Measured properties

- Sn (A5, 273 K): thermal conductivity (experimental) 72 W/(m K)
- Zn4Sb3 (β, approximate value, p-type, 298 K): thermal conductivity (experimental) 1 W/(m K)